Reported measurements

Q: What density has been measured for Y3Fe5O12 (Ia-3d, garnet, theoretical density from lattice constant)?
A: 5.169 g/cm³.

Task: give the experimental result for Ce (293 K).
Answer: density 6.76 g/cm³

Task: give the experimental result for FeS (P-62c, troilite, X-ray density).
Answer: density 4.839 g/cm³

Task: give the experimental result for BeF2 (amorphous).
Answer: density 1.99 g/cm³